When K2Ca2(SO4)3 (at 589 nm, calcium langbeinite, greatest principal value) is measured, the refractive index is 1.5.